Experimental results

As measured, MgH2 (298 K) is found to have a formation enthalpy of -76 kJ/mol.

As measured, AsI3 (R-3, trigonal, D0_5 type, 298 K) is found to have a formation enthalpy of -57 kJ/mol.

AuCl3 (298 K) was studied experimentally, and its formation enthalpy equals -118 kJ/mol.

TiO (β, 298 K) was studied experimentally, and its formation enthalpy equals -538 kJ/mol.

KAl3(SO4)2(OH)6 (298.15 K) was studied experimentally, and its formation enthalpy equals -5170 kJ/mol.

As measured, CdSeO4 (298.15 K) is found to have a formation enthalpy of -634 kJ/mol.

As measured, Ta2O5 is found to have a formation enthalpy of -2020 kJ/mol.

Na2SO4 (orthorhombic, 298 K) was studied experimentally, and its formation enthalpy equals -1390 kJ/mol.